## Cr0.9065Fe0.0935
Measured results
Néel temperature: 181 K

## TmAu2 (MoSi2 type)
Measured results
Néel temperature: 3.2 K

## Cu3Bi(SeO3)2O2Cl (Pmmn, francisite)
Measured results
Néel temperature: 24 K

## Fe0.548Co0.452Cl2(H2O)2 (upper of two magnetic transitions)
Measured results
Néel temperature: 11.8 K